In the laboratory, Pr2O2Se (hexagonal, for Pr) shows an effective paramagnetic moment of 3.3 μB.

According to lab measurements, Pd80Si20 (amorphous, dilute Fe impurity in the host alloy, for Fe) has an effective paramagnetic moment of 5.9 μB.

In the laboratory, CsTi(SO4)2(H2O)12 (alum, large anisotropy, for Ti, 300 K) shows an effective paramagnetic moment of 1.8 μB.

In the laboratory, KUF5 (for U) shows an effective paramagnetic moment of 3.3 μB.

According to lab measurements, Na0.8TiS2 (from susceptibility at one temperature, for Ti, 293 K) has an effective paramagnetic moment of 0.61 μB.

According to lab measurements, Cs2VOCl4(H2O) (for V, 298 K) has an effective paramagnetic moment of 1.7 μB.

According to lab measurements, Y2Ni6.8 (for Ni) has an effective paramagnetic moment of 0.79 μB.

According to lab measurements, UCo2Zn20 (for U) has an effective paramagnetic moment of 3.4 μB.

According to lab measurements, V3O7 (per V4+, one per formula unit, for V) has an effective paramagnetic moment of 1.9 μB.

In the laboratory, UAl2 (Curie-Weiss fit above 60 K, for U) shows an effective paramagnetic moment of 3.1 μB.

According to lab measurements, NiCl2 (hexagonal, for Ni) has an effective paramagnetic moment of 3.3 μB.

In the laboratory, CsNiF3 (not the form ordering near 2.7 K, for Ni) shows an effective paramagnetic moment of 3.2 μB.

In the laboratory, I2Sb2F11 (per I2+ cation, not per I atom, for I) shows an effective paramagnetic moment of 2.2 μB.

According to lab measurements, La0.7Sr1.3CoO4 (powder, K2NiF4 type, Curie-Weiss fit below 500 K, for Co) has an effective paramagnetic moment of 2.9 μB.

According to lab measurements, Cs2CoCl4 (for Co) has an effective paramagnetic moment of 4.6 μB.

In the laboratory, MnO (for Mn) shows an effective paramagnetic moment of 5.9 μB.

In the laboratory, Co(H2O)6SO4 (for Co) shows an effective paramagnetic moment of 5.1 μB.

According to lab measurements, NdOs2Si2 (for Nd) has an effective paramagnetic moment of 3.6 μB.

According to lab measurements, Fe(SO4)(OH)(H2O)3 (amarantite, single-temperature value near room temperature, lowered by antiferromagnetic coupling, for Fe) has an effective paramagnetic moment of 2.5 μB.